{"formula": "UNi2Al3 (incommensurate spin-density-wave type)", "source": "measured", "magnetic order": "antiferromagnetic"}
{"formula": "MnOOH (manganite)", "source": "measured", "magnetic order": "antiferromagnetic"}